Laboratory data

compound, source, refractive index
"C (Fd-3m, at 486.1 nm, diamond)", experimental, 2.4355
"CdTe (at 1000 nm, cubic, point group -43m)", experimental, 2.84
"MgCaUO2(CO3)3(H2O)12 (at 589 nm, middle principal value)", experimental, 1.51
"CaSn(SiO3)3(H2O)2 (at 589 nm, stokesite, middle principal value)", experimental, 1.6125
"NiF2 (at 589 nm, middle principal value)", experimental, 1.526
SiC (at 1550 nm), experimental, 2.6
KBr (at 5000 nm), experimental, 1.54
Na10Th2(SO4)9(H2O)5 (greatest principal value), experimental, 1.543
"CaHBO3 (at 589 nm, middle principal value)", experimental, 1.643
"Mg1.28Fe0.72SiO4 (Pnma, at 589 nm, olivine, natural mineral, minor Mn and Ca, greatest principal value)", experimental, 1.748
"TlBr0.457I0.543 (at 579.1 nm, 318 K)", experimental, 2.62
"Au (film, at 397 nm)", experimental, 1.47